Na3AlF6 (II) by measurement -> standard entropy 238.4 J/(mol K)
ThSi2 (298 K) by measurement -> standard entropy 89.2 J/(mol K)
ZrCl3 (298 K) by measurement -> standard entropy 146 J/(mol K)
Ce2O3 (hexagonal) by measurement -> standard entropy 150.6 J/(mol K)
CF1.125 ((CF)n graphite fluoride, 298 K) by measurement -> standard entropy 23.64 J/(mol K)
RbCl (298 K) by measurement -> standard entropy 95.9 J/(mol K)
Sb2O3 (cubic (senarmontite), 298 K) by measurement -> standard entropy 110 J/(mol K)
S (monoclinic, 298.15 K) by measurement -> standard entropy 32.75 J/(mol K)
NbBr5 (298 K) by measurement -> standard entropy 259.4 J/(mol K)
Te2Br (298.15 K) by measurement -> standard entropy 147.53 J/(mol K)
Ba(ClO2)2 (298.15 K) by measurement -> standard entropy 199.6 J/(mol K)
Ni3C (298 K) by measurement -> standard entropy 97.1 J/(mol K)
KAl3Si3O10(OH)2 (muscovite, adjusted for consistency with phase equilibria, 298 K) by measurement -> standard entropy 293.16 J/(mol K)
S (α (rhombic), 298 K) by measurement -> standard entropy 31.8 J/(mol K)
HgCl (tetragonal, 298 K) by measurement -> standard entropy 95.8 J/(mol K)
Rh (298.15 K) by measurement -> standard entropy 31.6 J/(mol K)